Ti was studied experimentally, and its Debye temperature equals 400 K.

As measured, Ag (polycrystal, from room-temperature elastic constants, elastic, 298 K) is found to have a Debye temperature of 212 K.